- CaF2 (fluorite, 288 to 293 K): density (experimental) 3.15 g/cm³
- Pu (ε (bcc), phase stable at 480-641 C): density (experimental) 16.5 g/cm³
- ThO2 (thorianite): density (experimental) 10.012 g/cm³
- MnFe2O4 (Fd-3m, jakobsite, natural mineral): density (experimental) 4.7 g/cm³
- C (amorphous, film, mass-selected ion beam deposited, about 90% sp3, under 9 at.% H): density (experimental) 3 g/cm³
- NH4Br (solid, 298 K): density (experimental) 2.43 g/cm³
- Au (technically pure, 298 K): density (experimental) 19.38 g/cm³
- Mn (Im-3m, δ, bcc (A2), 1407 K): density (experimental) 6.23 g/cm³